Measured properties

compound & method & extinction coefficient \\
\hline
Al2O3 (R-3c, at 141.5 nm, corundum, in the basal plane, 298 K) & experiment & 0.011 \\
GaP (at 413.3 nm) & experiment & 0.224 \\
Al (film, at 1500 nm, unannealed film, 89% dense, 78 K) & experiment & 12.1 \\
TiO2 (film, at 1060 nm, evaporated from TiO, oxygen not ionized, absorption only) & experiment & 0.00025 \\